[experimental] Mg2SiO4 (Pnma, olivine (forsterite), M1 site, polyhedron mean, for Mg-O): bond length = 2.095 Å
[experimental] Tl3PO4 (P63, for Tl-O): bond length = 2.529 Å